Laboratory data

Mn (I-43m, α, 298 K) was studied experimentally, and its density equals 7.471 g/cm³.
Cu2SiSe3 (β, monoclinic) was studied experimentally, and its density equals 5.15 g/cm³.
YbC2 was studied experimentally, and its density equals 8.097 g/cm³.
As measured, SrTiO3 (synthetic) is found to have a density of 5.13 g/cm³.
Al2O3 (ceramic, sintered substrate with a few % sintering aid) was studied experimentally, and its density equals 3.9 g/cm³.
As measured, KBi(WO4)2 is found to have a density of 7.57 g/cm³.
KAlSi3O8 (microcline, mean specific gravity of gem material) was studied experimentally, and its density equals 2.56 g/cm³.
As measured, MgSiF6(H2O)6 (given as specific gravity) is found to have a density of 1.788 g/cm³.
Ca2Nb2O7 was studied experimentally, and its density equals 4.496 g/cm³.
As measured, HgS (metacinnabar, 298 K) is found to have a density of 7.65 g/cm³.
As measured, Eu2Ge2Se5 (monoclinic, calculated from X-ray cell) is found to have a density of 5.96 g/cm³.
NdFeO3 (perovskite, from unit-cell volume) was studied experimentally, and its density equals 7.007 g/cm³.
As measured, Ca7.8Na2.9K0.2Mg0.1Si77.6Al18.3Fe0.1O192(H2O)70 (Imma, boggsite) is found to have a density of 1.998 g/cm³.
As measured, I2 (333 K) is found to have a density of 4.886 g/cm³.
As measured, Zn (P63/mmc, hcp, 293 K) is found to have a density of 7.135 g/cm³.
As measured, Ag3AsS3 is found to have a density of 5.6 g/cm³.
As measured, Ni11As8 (maucherite) is found to have a density of 8.0343 g/cm³.
CdPdF6 (R-3, LiSbF6 type) was studied experimentally, and its density equals 5.16 g/cm³.
As measured, Na2Hg3Si2Se8 (tetragonal, calculated from X-ray cell) is found to have a density of 5.617 g/cm³.
Cr23C6 (cubic) was studied experimentally, and its density equals 6.97 g/cm³.
As measured, Np (one allotrope, not named, 293 K) is found to have a density of 20.45 g/cm³.
Na8Si4Te10 (monoclinic, X-ray density) was studied experimentally, and its density equals 3.885 g/cm³.
As measured, KF (Fm-3m, rock-salt, calculated from X-ray cell) is found to have a density of 2.528 g/cm³.
As measured, PtP2 (Pa-3, 300 K) is found to have a density of 9.238 g/cm³.